Q: What unit cell has been measured for Mg2Ge (Fm-3m, powder, CaF2 type)?
A: a = 6.381 Å.

Task: give the experimental result for CaZn2As2 (P-3m1, CaAl2Si2 type).
Answer: unit cell a = 4.162 Å, c = 7.01 Å

Q: What unit cell has been measured for TmNi0.37Ga1.63 (P63/mmc, CaIn2 type)?
A: a = 4.333 Å, c = 7.061 Å.

Q: What unit cell has been measured for W2C?
A: a = 3 Å, c = 4.72 Å.

Task: give the experimental result for Am (hexagonal).
Answer: unit cell a = 3.468 Å, c = 11.24 Å

Task: give the experimental result for YFe10Cr2 (I4/mmm, ThMn12 type).
Answer: unit cell a = 8.463 Å, c = 4.756 Å

Q: What unit cell has been measured for Pb0.95Sr0.05Mn0.5Ta0.5O3 (perovskite, pseudocubic cell)?
A: a = 4.011 Å.

Q: What unit cell has been measured for CaTiO3 (perovskite)?
A: a = 5.442 Å, b = 7.642 Å, c = 5.381 Å.

Q: What unit cell has been measured for Cu0.5Pb1.75GeS4 (cubic)?
A: a = 13.815 Å.

Task: give the experimental result for UOSe (P4/nmm, PbFCl type).
Answer: unit cell a = 3.904 Å, c = 6.979 Å

Q: What unit cell has been measured for PdSn3 (PdSn3 type)?
A: a = 17.17 Å, b = 6.46 Å, c = 6.49 Å.

Q: What unit cell has been measured for Cu31S16 (djurleite, orthorhombic cell, twinned crystals)?
A: a = 26.92 Å, b = 15.71 Å, c = 13.56 Å.

Q: What unit cell has been measured for LiTaO3 (stoichiometric composition)?
A: a = 5.152 Å, c = 13.778 Å.

Task: give the experimental result for BaNH (Fm-3m, powder, NaCl type, deuterated, BaND, 294 K).
Answer: unit cell a = 5.861 Å

Task: give the experimental result for USb (Fm-3m, NaCl type).
Answer: unit cell a = 6.209 Å

Task: give the experimental result for Ca(PO3)2.
Answer: unit cell a = 16.96 Å, b = 7.714 Å, c = 6.996 Å

Q: What unit cell has been measured for Li2CO3 (zabuyelite)?
A: b = 4.973 Å.

Q: What unit cell has been measured for SiC (β)?
A: a = 4.359 Å.

Task: give the experimental result for Cd (P63/mmc, hcp, along c).
Answer: unit cell c = 5.61 Å

Task: give the experimental result for CoSb (P63/mmc, NiAs type).
Answer: unit cell c = 5.193 Å

Q: What unit cell has been measured for CoSb3 (Im-3, skutterudite)?
A: a = 9.036 Å.

Task: give the experimental result for C (P63/mmc, hexagonal diamond, formed at about 130 kbar, above 1000 C).
Answer: unit cell a = 2.52 Å

Task: give the experimental result for Na2KSb (film, cubic).
Answer: unit cell a = 7.727 Å

Q: What unit cell has been measured for UN1.75 (cubic)?
A: a = 10.636 Å.